W3Si is a metal, with no gap.

The valence and conduction bands of SiC (α) are separated by 3.0 eV.